C (graphite, pyrolytic graphite, in the basal plane, 300 K) was studied experimentally, and its thermal conductivity equals 1950 W/(m K). SiO2 (quartz, along c, 298 K) was studied experimentally, and its thermal conductivity equals 9.2 W/(m K). BeO (ceramic, 300 K) was studied experimentally, and its thermal conductivity equals 170 W/(m K). Bi (300 K) was studied experimentally, and its thermal conductivity equals 7.96 W/(m K). As measured, ZnO (hexagonal, mean over a and c axes, impurities below 2.5e18 cm-3, 150 K) is found to have a thermal conductivity of 134 W/(m K). As measured, Cu0.902Ni0.098 is found to have a thermal conductivity of 58.6 W/(m K). TiO2 (in the basal plane, 340 K) was studied experimentally, and its thermal conductivity equals 7.1 W/(m K). As measured, In0.914Pb0.086 (approximate; composition converted from weight percent, 194 K) is found to have a thermal conductivity of 41 W/(m K). As measured, Pt (373 K) is found to have a thermal conductivity of 69 W/(m K). Al2O3 (ceramic, 99.5% Al2O3 substrate, 293 K) was studied experimentally, and its thermal conductivity equals 34.7 W/(m K). MgO (ceramic, bulk density 3.21 g/cm3, 366.5 K) was studied experimentally, and its thermal conductivity equals 31.8 W/(m K). Pt (973 K) was studied experimentally, and its thermal conductivity equals 78 W/(m K).